Experiments find that MgAl2O4 (at 625 nm, spinel, natural mineral, mean of measurements) has a reflectance of 7.2 %.

Experiments find that Ag (at 10600 nm) has a reflectance of 98 %.

Experiment gives Pd3Sb (at 460 nm, stibiopalladinite) a reflectance of 49 %.

Experiments find that Cu (film, at 400 nm) has a reflectance of 47.5 %.